Laboratory data

Measurements on Si (P63/mmc, hcp (Si VII), to fcc) yield a transition pressure of 78 GPa.

By experiment, one obtains for NH4HSO4 (III, to phase IV, 454 K) a transition pressure of 0.5423 GPa.

By experiment, one obtains for Bi (pressure calibration point) a transition pressure of 2.55 GPa.

By experiment, one obtains for NH4NO3 (solid, between phases II and III, 338.2 K) a transition pressure of 0.0785 GPa.

By experiment, one obtains for KNO3 (between modifications II and III, 333 K) a transition pressure of 0.2305 GPa.

By experiment, one obtains for Mg2SiO4 (α (olivine), to β (modified spinel), 1573 K) a transition pressure of 14.2 GPa.

Measurements on Dy (hR24, to mS4) yield a transition pressure of 82 GPa.

Measurements on InAs (F-43m, sphalerite, to rock salt structure) yield a transition pressure of 7 GPa.